Reported measurements

Measurements on ZnS (F-43m, at 589 nm, zinc blende, natural mineral) yield a refractive index of 2.37. Measurements on SrWO4 (at 589 nm, in the basal plane) yield a refractive index of 1.8618. Measurements on Al2O3 (R-3c, at 200 nm, sapphire, along c) yield a refractive index of 1.91. Measurements on K2Ca23Si12O48 (at 589 nm, middle principal value) yield a refractive index of 1.699. By experiment, one obtains for CuCl (F-43m, at 10000 nm, zincblende, grown from melt, 300 K) a refractive index of 1.88. Measurements on BaAl2(OH)4(CO3)2(H2O)3 (at 589 nm, least principal value) yield a refractive index of 1.502. Measurements on TiO2 (film, at 550 nm, crystalline film, substrate 260 C) yield a refractive index of 2.55. Measurements on ZnS (Ag-activated) yield a refractive index of 2.4. By experiment, one obtains for ZnTe (at 690 nm) a refractive index of 2.93. Measurements on Ca(UO2)2(AsO4)2(H2O)8 (at 589 nm, uranospinite, natural, biaxial 2V 46 deg, water content variable, greatest principal value) yield a refractive index of 1.587. By experiment, one obtains for K0.95Li0.05Ta0.31Nb0.69O3 (at 633 nm, tetragonal perovskite, poled along [001], along c, 298 K) a refractive index of 2.242. By experiment, one obtains for InAs (at 826.6 nm) a refractive index of 3.714.